Values from experiment

Measurements on CuCl (F-43m, zincblende, for Cu-Cl) yield a bond length of 2.35 Å.
By experiment, one obtains for (NH4)2SO4 (paraelectric, N(1)-H(2), for N-H, 298 K) a bond length of 0.94 Å.